| composition | transition pressure [GPa], lab-measured |
|---|---|
| Rb (incommensurate tI19.3 (Rb-IV), to tI4-Sn type (Rb-V), 298 K) | 20 |
| Ni24.75Co24.75Fe24.75Cr24.75Pd1 (Fm-3m, fcc, to hcp, onset on compression, sluggish) | 26 |
| Co2SiO4 (olivine, to spinel structure, 973 K) | 7 |
| FeSe (orthorhombic, to hexagonal, approximate) | 6 |
| ZnO (P63mc, wurtzite, to rock-salt structure, approximate, 298 K) | 9 |
| ZrO2 (Pbca, orthorhombic-I, to cotunnite (Pnma), approximate) | 22 |
| NaCl (Fm-3m, B1) | 29 |
| KI (powder, low-pressure phase, to high-pressure phase, on compression, hydrostatic) | 2.05 |
| ZnSe (F-43m, zincblende, to NaCl structure) | 14 |
| Sr (I41/amd, beta-Sn type, to a complex structure) | 35 |
| Mg1.8Fe0.2SiO4 (olivine, to spinel structure, onset of two-phase region, approximate, 1470 K) | 13 |
| CdSe (ZnS type, to NaCl or NiAs type, coordination 4 to 6) | 2 |